Ag2ZnGeS4 is a semiconductor whose band gap is 2.5 eV.

Silver bromide (AgBr) ($E_g$ = 2.6 eV) is a semiconductor.

How wide is the band gap in AgZnPS4? It's about 2.76 eV.

For Ag4Ge, the band gap is zero.